- Co (atomisation enthalpy at 298 K, from standard state, 298 K): cohesive energy (lab-measured) 428.4 kJ/mol
- W (Im-3m, bcc): cohesive energy (lab-measured) 837.36 kJ/mol
- S (enthalpy of atomisation): cohesive energy (lab-measured) 278.81 kJ/mol
- Cs (enthalpy of sublimation): cohesive energy (lab-measured) 78.7 kJ/mol
- Ca (fcc, atomisation enthalpy at 298 K, 298 K): cohesive energy (lab-measured) 176.6 kJ/mol
- K (sublimation enthalpy to monatomic gas at 298 K, 298 K): cohesive energy (lab-measured) 89.2 kJ/mol
- Ag (Fm-3m, fcc): cohesive energy (lab-measured) 284 kJ/mol
- Zn (hcp, atomization enthalpy at 298 K, 298 K): cohesive energy (lab-measured) 130.7 kJ/mol
- Cd (sublimation enthalpy to atoms at 298 K, 298 K): cohesive energy (lab-measured) 111.8 kJ/mol
- Sb (enthalpy of atomization at 298 K, 298 K): cohesive energy (lab-measured) 254 kJ/mol
- Na (enthalpy of atomization at 298 K, from standard state, 298 K): cohesive energy (lab-measured) 108.16 kJ/mol
- Li (Im-3m, bcc, standard enthalpy of atomization at 298 K, 298 K): cohesive energy (lab-measured) 159 kJ/mol
- Na (standard sublimation enthalpy, 298 K): cohesive energy (lab-measured) 107.5 kJ/mol
- Be (enthalpy of formation of gaseous atoms at 298 K, 298 K): cohesive energy (lab-measured) 324 kJ/mol
- B (atomisation enthalpy at 298.15 K, 298 K): cohesive energy (lab-measured) 562.7 kJ/mol
- Mg (enthalpy of atomization at 25 C, 298 K): cohesive energy (lab-measured) 150 kJ/mol